For Tl4SnSe4, the forbidden gap is around 1.5 eV. Na2ZnSn2S6 exhibits a forbidden gap of around 2.71 eV.